Experimental results

compound	resistivity (experimental) [μΩ cm]
As (trigonal, along c, 298 K)	35.6
Cu0.7Zn0.3 (electrical conductivity, 70Cu-30Zn brass, 298 K)	6.25
Cu0.53Ni0.47 (wrought, nominal 55 wt% Cu, 298 K)	52
Al (573 K)	5.99
AgMo6Te6 (parallel to the Mo3Te3 chains, along c, 298 K)	159
Ti (α, 293 K)	42
Mo (film, thin-film busline, above bulk value)	13
Pt (fcc, 273 K)	9.85
HfC (cubic)	44
Ni50Fe50 (nominal composition, typical value)	45
Cd (printed value is electrical conductivity, 423 K)	11.3
Cu0.7Zn0.3 (298 K)	6.25